Reported measurements

| formula | core-level binding energy [eV], measured |
|---|---|
| Mn3O4 (2p3/2, for Mn) | 641.4 |
| Sr (3p3/2, for Sr) | 270 |